## (LaS)1.15NbS2 (LaS (Q) subcell of misfit layer compound)
Experimental results
unit cell: a = 5.83 Å, b = 5.8 Å, c = 11.51 Å

## CsNbWO6 (powder, pyrochlore-related, 298 K)
Experimental results
unit cell: a = 10.4 Å